Measured properties

[measured] K2La(NO3)5(H2O)2 (at 1064.2 nm, d33, magnitude): second-harmonic coefficient = 0.13 pm/V